| composition | cohesive energy [eV per atom], lab-measured |
|---|---|
| Sb2O3 (0 K) | 4.1 |
| Hf (from enthalpy values) | 6.4 |
| Co (sublimation enthalpy) | 4.4 |
| Zr (heat of sublimation at 298 K, 298 K) | 6.3 |
| Ge | 3.7 |
| Cr3C2 (from measured formation heat and elemental cohesive energies) | 5.6 |
| Hf (hexagonal) | 6.3 |
| W (from enthalpy values) | 8.8 |
| Sc (sublimation energy) | 3.7 |
| Au (fcc, heat of evaporation at 298 K, 298 K) | 3.8 |
| Te (hexagonal) | 2.2 |
| Ge (diamond) | 3.9 |
| Ne (solid) | 0.02 |
| CdTe | 2.2 |
| Pt (fcc) | 5.8 |
| Mg (0 K) | 1.5 |